compound, source, Curie-Weiss temperature [K]
RbNiF3 (6H), measured, -130
"YFe4Al8 (I4/mmm, ThMn12 type)", measured, -16
NiF2, measured, -115.6
"NdPt4Ge12 (filled skutterudite, 4f part, Curie-Weiss fit above 100 K)", measured, -31.1
"Ni0.20Co0.80As3 (Im-3, skutterudite)", measured, -290
"UAuCu4 (polycrystal, Curie-Weiss fit above about 150 K)", measured, -161
PrRh2Ge2, measured, -14
PrB6 (Curie-Weiss fit from 15 K to room temperature), measured, -44